[measured] Si (electron trap E2, n-type, Nb implanted, for Nb): defect level below the conduction band = 0.54 eV